| Material | E_g (eV) |
|---|---|
| Ni2P | 0 |
| CeNi2 | 0 |